Measured properties

- Au (dilute, for Au): activation energy of diffusion (experimental) 165 kJ/mol
- Zr (chemical diffusion, for Li, 1048 to 1123 K): activation energy of diffusion (experimental) 141.2 kJ/mol